Ag (from low-temperature T^3 heat capacity, calorimetric) | measured | Debye temperature 225 K
Al (fcc) | measured | Debye temperature 420 K